## In0.24Ga0.76N (film, absorption edge of solar cell, optical absorption)
Experimental results
optical gap: 2.3 eV

## Se (amorphous, film, amorphous, red, chemically deposited, direct-transition fit (n = 2), Tauc plot)
Experimental results
optical gap: 2.0 eV

## ZnIn2S4 (powder, hexagonal, hydrothermal flower-like particles about 1 um across, approximate value, UV-vis diffuse reflectance)
Experimental results
optical gap: 2.4 eV

## CaIn2S4 (film, cubic, direct-gap Tauc plot, hydrothermal film of nanosheets about 20 nm thick, Tauc plot)
Experimental results
optical gap: 2.2 eV

## Si (amorphous, film, hydrogenated a-Si:H, deposited at 300 C)
Experimental results
optical gap: 1.8 eV

## CuCrO2 (film, delafossite, N-doped, sputtered)
Experimental results
optical gap: 3.2 eV

## SrBi2Ta2O9 (film, UV absorption)
Experimental results
optical gap: 4.2 eV

## Cu2O (film, cuprite, direct, 90 nm thick film, average of three samples, Tauc plot)
Experimental results
optical gap: 2.4 eV

## BiSI (light polarised E parallel to c, along c)
Experimental results
optical gap: 1.6 eV

## GaSb (direct, 300 K)
Experimental results
optical gap: 0.7 eV

## Mg0.05Zn0.95O (film, 4.4e+19 carriers per cm³, n-type, Ga-doped, 3 at.% Ga in target, target composition, Tauc plot, 298 K)
Experimental results
optical gap: 3.6 eV

## ZrTiO4 (film)
Experimental results
optical gap: 3.7 eV